Values from experiment

Experiments find that PdSbSe (Pa-3, C2) has a superconducting temperature of 1 K.